compound	unit cell (measured)
La6Ni6P17 (bcc)	a = 10.169 Å
Mg2GeO4 (orthorhombic)	a = 6.037 Å, b = 10.319 Å, c = 4.914 Å
NiO (Fm-3m, NaCl-type, 821 K)	a = 4.207 Å
Cs (Im-3m, bcc)	a = 6.067 Å